Values from experiment

composition	thermal conductivity (measured) [W/(cm K)]
Al2O3 (sapphire, 300 K)	0.4
Au (purity at least 99.9%, 1000 K)	2.78
Si (Fd-3m, diamond, 300 K)	1.31
Y3Fe5O12 (specimen cross-section 0.63 mm2, no applied field, along [130], 4.2 K)	0.035
HfO2 (sample purity and density not reported, 673.2 K)	0.0172
SiC (P63mc, 6H, doping about 1e17 cm-3, 300 K)	4.9
K (Im-3m, A2 (bcc), 293 K)	0.97
GaAs (lattice part, 300 K)	0.55
GaN (film, epitaxial layer with high dislocation density)	1.3
C (Fd-3m, diamond, Type I, gem quality, 5% error, 135 K)	15.5
Sm (rhombohedral, 298 K)	0.133
Cu (purity at least 99.9%, 600 K)	3.83
P (Cmce, polycrystal, black (orthorhombic), recommended value, heat flow approximately in the a-b plane of the crystallites, 100 K)	0.307
Ba2NaNb5O15	0.02
Nb (at least 99.9% pure, 12 K)	2.39
Rh (fcc, 273 to 373 K)	1.5
SiC (P63mc, 6H, 298 K)	3.3
Al (573 K)	2.38
LaF3 (297.2 K)	0.0512
Mg (purity at least 99.9%, 5 K)	6.39
Al2O3 (sapphire, 77 K)	10
Ca5(PO4)3F (P63/m, apatite, along c)	0.021
Nb (annealed)	0.44
S (amorphous, recommended value, high purity, 150 K)	0.00175